Experimental results

In the laboratory, BiCl3 shows a melting point of 507 K.